KAlSi3O8 (microcline, average of literature measurements, mostly 20-35 C, 298 K) | measured | thermal conductivity 2.3 W/(m K)
Ni (99.99% purity, annealed, 273 to 373 K) | measured | thermal conductivity 78 W/(m K)
TaC (2366 K) | measured | thermal conductivity 39.8 W/(m K)
NaAlSi2O6(H2O) (analcime) | measured | thermal conductivity 1.3 W/(m K)
Y4Al2O9 (ceramic, dense, includes photon contribution, 1253 K) | measured | thermal conductivity 2.83 W/(m K)
HfSi2 (298 K) | measured | thermal conductivity 18 W/(m K)
CaO (ceramic, 773 K) | measured | thermal conductivity 9 W/(m K)
MgAl2O4 (ceramic, spinel, 1273 K) | measured | thermal conductivity 5.9 W/(m K)
P (film, black phosphorus, 9.5 nm thick flake, along armchair) | measured | thermal conductivity 10 W/(m K)
CaO (ceramic, sintered, 0% porosity, 700 K) | measured | thermal conductivity 9 W/(m K)
SiC (ceramic, commercial seal-face grade, density 3.1 g/cm3) | measured | thermal conductivity 84 W/(m K)
Au (273 K) | measured | thermal conductivity 331 W/(m K)
Pd (400 K) | measured | thermal conductivity 73.6 W/(m K)
Mg(NO3)2(H2O)6 (solid state) | measured | thermal conductivity 0.669 W/(m K)
Mg0.08Fe1.92SiO4 (polycrystal, olivine, 298 K) | measured | thermal conductivity 3.16 W/(m K)
Si (typical value, sensitive to specimen purity, 100 K) | measured | thermal conductivity 884 W/(m K)
SiC (film, 773 K) | measured | thermal conductivity 55.1 W/(m K)
Zn (pure, 573.15 K) | measured | thermal conductivity 101.18 W/(m K)
Si3N4 (ceramic, β, sintered reaction-bonded, Y2O3-MgO additives, lower-purity Si powder, 99.1% dense) | measured | thermal conductivity 88.8 W/(m K)
Au (solid metal) | measured | thermal conductivity 315.5 W/(m K)
SiO2 (quartz, in the basal plane, 83 K) | measured | thermal conductivity 24.5 W/(m K)
Cu (99.999% purity, 273 K) | measured | thermal conductivity 391 W/(m K)
Pb0.5In0.5 (approximate, alloy composition given in wt%, 77 K) | measured | thermal conductivity 9.1 W/(m K)
Cr3Si (293 K) | measured | thermal conductivity 36.4 W/(m K)